Reported measurements

compound & method & work function [eV] \\
\hline
ZnO ((000-1) face, polished and annealed) & experiment & 4.35 \\
Si & experiment & 4.79 \\
Ge (cleaved surface, p-type sample, before annealing) & experiment & 4.79 \\
Te & experiment & 4.8 \\